Some typical values of the band gap are 0 eV for ThTl₃ and 0 eV for ThNiAsN.